Experimental results

Experiments find that LiCl has a cohesive energy of 164.8 kcal/mol. Experiment gives RbI a cohesive energy of 123.6 kcal/mol. Experiments find that Ag (corrected to 0 K, 0 K) has a cohesive energy of 64.5 kcal/mol. Experiments find that Be (atomization enthalpy at 298.15 K, 298.15 K) has a cohesive energy of 77.9 kcal/mol. Experiment gives Dy a cohesive energy of 70.2 kcal/mol. Experiments find that Ir (heat of atomization) has a cohesive energy of 165 kcal/mol. Experiments find that Mo (heat of sublimation to atoms at 25 C, 298 K) has a cohesive energy of 157.5 kcal/mol. Experiments find that Co (enthalpy of atomisation at 298 K, 298 K) has a cohesive energy of 101.6 kcal/mol. Experiments find that VC has a cohesive energy of 338 kcal/mol. Experiment gives Ta (heat of formation of gaseous atoms) a cohesive energy of 187 kcal/mol. Experiments find that Na2S (experimental atomization energy per formula unit) has a cohesive energy of 204.7 kcal/mol. Experiment gives Be (sublimation enthalpy at 298 K, 298 K) a cohesive energy of 77.9 kcal/mol. Experiments find that Ag (standard enthalpy of atomisation) has a cohesive energy of 69.1 kcal/mol. Experiment gives W (Im-3m, A2, heat of sublimation at 298 K, 298 K) a cohesive energy of 203 kcal/mol. Experiment gives Pt (Fm-3m, fcc, heat of sublimation) a cohesive energy of 135 kcal/mol. Experiments find that Cs2O (experimental atomization energy per formula unit) has a cohesive energy of 179.6 kcal/mol. Experiments find that Tm (sublimation enthalpy at 25 C, 298 K) has a cohesive energy of 57.5 kcal/mol. Experiments find that Pb (heat of sublimation at 25 C, 298 K) has a cohesive energy of 47 kcal/mol. Experiment gives Eu a cohesive energy of 42.9 kcal/mol. Experiment gives P (298 K) a cohesive energy of 79.2 kcal/mol. Experiments find that K (Im-3m, bcc, heat of sublimation) has a cohesive energy of 21.5 kcal/mol. Experiments find that Sm (heat of vaporization at 0 K) has a cohesive energy of 49.2 kcal/mol. Experiments find that Ca (heat of sublimation, 0 K) has a cohesive energy of 42 kcal/mol. Experiments find that Cs (approximate, heat of condensation) has a cohesive energy of 20 kcal/mol.